Q: What nanoindentation hardness has been measured for Ni50Mn26.25Ga23.75 (Fm-3m, austenite, individual grain of a polycrystal, along [232], 298 K)?
A: 2.9 GPa.

Task: give the experimental result for Si (substrate wafer).
Answer: nanoindentation hardness 13.5 GPa

Task: give the experimental result for SiC (β, 50 mN load).
Answer: nanoindentation hardness 44.3 GPa

Q: What nanoindentation hardness has been measured for Y2BaCuO5?
A: 14 GPa.

Q: What nanoindentation hardness has been measured for Bi2Te3 (film, deposited at 225 C, crystallite size 33 nm)?
A: 5.2 GPa.

Q: What nanoindentation hardness has been measured for Bi3Se2Te (film, 200 nm PLD film grown at 2.0e-3 Torr He, nanocrystalline)?
A: 3 GPa.

Q: What nanoindentation hardness has been measured for C (amorphous, film, diamond-like carbon, cathodic arc deposited, 13% sp3)?
A: 14.89 GPa.

Q: What nanoindentation hardness has been measured for Al2O3 (film, γ, nanocrystalline pulsed-sputtered coating)?
A: 28 GPa.